Values from experiment

composition, source, heat capacity [cal/(mol K)]
"Na2B4O7 (crystalline, 298 K)", measured, 44.64
"W (from fit to measurements over 0 to 1600 C, 300 K)", measured, 5.9
Li (298 K), measured, 5.6
K2CO3 (296 to 372 K), measured, 29.9
PuS (298 K), measured, 12.9
Rh2O (293 K), measured, 17.48
"MnAl2O4 (Fd-3m, spinel, 298 K)", measured, 30.2
"Sb4O6 (I, orthorhombic, 298 K)", measured, 48.46
LiI(H2O)3 (277 to 347 K), measured, 43.2
Cr2(SO4)3(H2O)18 (298 K), measured, 223
K2O2 (298 K), measured, 22.91
Mg2SiO4 (298 K), measured, 28.126
"MgO (Fm-3m, periclase, 298 K)", measured, 8.94
"C (carbon and graphite materials, independent of graphitisation, 298 K)", measured, 2.066
CsCl (298 K), measured, 12.6
"GeO2 (tetragonal, 298 K)", measured, 11.976
NiCl2 (298 K), measured, 18.6
CaAl2Si2O8 (298 K), measured, 50.57
SrBr2(H2O)1 (277 to 370 K), measured, 28.9